Laboratory data

composition & method & bond length [Å] \\
\hline
Ba2PbO4 (tetragonal, shorter of two Pb-O distances, for Pb-O) & experiment & 2.1 \\
MgPt(CN)4(H2O)4.5 (intra-chain Pt-Pt stacking distance, for Pt-Pt) & experiment & 3.4 \\
Be(NH2)2 (for Be-N) & experiment & 1.7 \\
YBa2Cu3O7 (Pmmm, orthorhombic, for Cu-O, 298 K) & experiment & 2 \\